According to lab measurements, Mn3Si (299.53 K) has a heat capacity of 100.1 J/(mol K).
According to lab measurements, Au (mean over 0 to 100 C, 273 to 373 K) has a heat capacity of 25.7 J/(mol K).